Experiments find that PdS2 (phase prepared at 63 kbar, 1450 C) has a density of 4.9 g/cm³.
Experiment gives Al2O3 (R-3c, sapphire, whiskers) a density of 4 g/cm³.